Reported measurements

YCo10.4V1.6 (I4/mmm, ThMn12 type, 77 K) | measured | saturation moment per atom 0.758 μB
Co2TiSn (Heusler) | measured | saturation moment per atom 0.49 μB
URhGe (orthorhombic, ordered moment) | measured | saturation moment per atom 0.14 μB
EuO (0 K) | measured | saturation moment per atom 3.4 μB
MgAl0.3Fe1.7O4 (Fd-3m, spinel, water quenched, 110 K) | measured | saturation moment per atom 0.181 μB
Li0.5Fe1.25Cr1.25O4 (spinel, 0 K) | measured | saturation moment per atom 0.0871 μB
K5V3F14 (chiolite type) | measured | saturation moment per atom 0.0977 μB
Fe (Im-3m, film, bcc, 1 nm film on V(110), 80 K) | measured | saturation moment per atom 1.3 μB
YCo3FeB | measured | saturation moment per atom 0.717 μB
NiMnSb (F-43m, C1_b half-Heusler) | measured | saturation moment per atom 1.33 μB
Ni0.912Si0.088 | measured | saturation moment per atom 0.28 μB
SmFe10SiC0.5 (I41/amd, powder, BaCd11 type, 4.2 K) | measured | saturation moment per atom 1.18 μB
Rh2Mn1.12Sb0.88 (tetragonally distorted L2_1 Heusler) | measured | saturation moment per atom 0.85 μB
Sm6Mn23 | measured | saturation moment per atom 0.103 μB
Cu2MnIn (Heusler) | measured | saturation moment per atom 1 μB
Fe7Se8 | measured | saturation moment per atom 0.149 μB
Mn5Ge3 (P63/mcm, film, D8_8, epitaxial on Ge(111)) | measured | saturation moment per atom 1.75 μB
Pt0.848Co0.152 | measured | saturation moment per atom 0.48 μB
Gd3Fe4.5Mn0.5O11.5F0.5 (Ia-3d, garnet) | measured | saturation moment per atom 0.755 μB
SmCo4B (P6/mmm) | measured | saturation moment per atom 0.527 μB
CrAlGe (TiSi2 type, spontaneous moment, 5 K) | measured | saturation moment per atom 0.137 μB
Zn0.85Co0.15O (P63mc, film, wurtzite, approximate, printed per Co, poorly reproducible) | measured | saturation moment per atom 0.15 μB
Ni (crystalline Ni) | measured | saturation moment per atom 0.6 μB
Co2FeAl (at 4.2 or 5 K) | measured | saturation moment per atom 1.38 μB
Ce2Fe14BH4.4 (77 K) | measured | saturation moment per atom 1.48 μB
Ni0.9805Si0.0195 (solid solution, from saturation magnetisation at 0 K, 0 K) | measured | saturation moment per atom 0.54 μB
DyFe1.2Mn0.8 (Fd-3m, powder, C15 (MgCu2 type), 4.2 K) | measured | saturation moment per atom 2.17 μB
MnFeCrO4 (spinel) | measured | saturation moment per atom 0.03 μB
Gd2Fe14B (at 2 T, 4.2 K) | measured | saturation moment per atom 1.11 μB
CrFe2O4 (Fd-3m, spinel, approximate) | measured | saturation moment per atom 0.29 μB
Co2MnGa (Fm-3m, full Heusler) | measured | saturation moment per atom 1.01 μB
CoFe2O4 (inverse spinel, 0 K) | measured | saturation moment per atom 0.529 μB